| formula | diffusion prefactor D0 [cm²/s], measured |
|---|---|
| KI (doped with precursor 133I, for Xe, 423 to 773 K) | 1.49 |
| Fe (Im-3m, bcc, for H) | 0.0012 |